| compound | density [kg/m³], experimental |
|---|---|
| Al | 2640 |
| Ce (293 K) | 6730 |
| Os (293 K) | 22500 |
| U (polycrystal, 800 K) | 18600 |